{"formula": "Na3Ca(SiO3)(PO4) (clinophosinaite)", "source": "lab-measured", "monoclinic angle β [°]": 91.9}
{"formula": "Na4P4O12(H2O)4 (form II, monoclinic)", "source": "lab-measured", "monoclinic angle β [°]": 92.58}
{"formula": "CeSc3(BO3)4", "source": "lab-measured", "monoclinic angle β [°]": 105.41}
{"formula": "Bi(PO3)3", "source": "lab-measured", "monoclinic angle β [°]": 93.35}
{"formula": "Sn2OF2", "source": "lab-measured", "monoclinic angle β [°]": 97.9}
{"formula": "NaAl(SiO3)2 (jadeite, diopside type, monoclinic)", "source": "lab-measured", "monoclinic angle β [°]": 107.5}
{"formula": "Na3BP2", "source": "lab-measured", "monoclinic angle β [°]": 111.03}
{"formula": "AgPb2Br5", "source": "lab-measured", "monoclinic angle β [°]": 95.95}
{"formula": "Al2Mg5Si3O10(OH)8 (penninite (chlorite))", "source": "lab-measured", "monoclinic angle β [°]": 97}
{"formula": "La0.9Sr0.1Ga0.8Mg0.2O2.85 (monoclinic)", "source": "lab-measured", "monoclinic angle β [°]": 90.06}
{"formula": "Li0.16PbTiS3 (monoclinic)", "source": "lab-measured", "monoclinic angle β [°]": 98.5}
{"formula": "Sr2.94Al3Eu0.06Si13O2N21 (monoclinic)", "source": "lab-measured", "monoclinic angle β [°]": 90.233}
{"formula": "Cu6Pb2AgBi11S22 (paderaite)", "source": "lab-measured", "monoclinic angle β [°]": 106.1}
{"formula": "(NH4)4HPMo11CoO39 (powder, monoclinic)", "source": "lab-measured", "monoclinic angle β [°]": 97.539}
{"formula": "Cd5(OH)8(NO3)2(H2O)2 (powder)", "source": "lab-measured", "monoclinic angle β [°]": 94.85}
{"formula": "K2In2Sb3 (monoclinic)", "source": "lab-measured", "monoclinic angle β [°]": 90.54}
{"formula": "La0.707Ti0.88Cr0.12O3 (powder, monoclinic perovskite, 298 K)", "source": "lab-measured", "monoclinic angle β [°]": 90.045}
{"formula": "Sb2(SO4)3", "source": "lab-measured", "monoclinic angle β [°]": 126.5}
{"formula": "LaBO3 (H-LaBO3 (high-temperature, monoclinic))", "source": "lab-measured", "monoclinic angle β [°]": 107.89}
{"formula": "AsS (realgar)", "source": "lab-measured", "monoclinic angle β [°]": 106.6}
{"formula": "Hg2OCl (terlinguaite)", "source": "lab-measured", "monoclinic angle β [°]": 143.81}
{"formula": "CaZrO3 (perovskite, distorted perovskite, multiple cell)", "source": "lab-measured", "monoclinic angle β [°]": 91.7}
{"formula": "Be(PO3)2 (monoclinic, below 96 C, 291 K)", "source": "lab-measured", "monoclinic angle β [°]": 90.8}
{"formula": "NaCl(H2O)2 (hydrohalite)", "source": "lab-measured", "monoclinic angle β [°]": 114.4}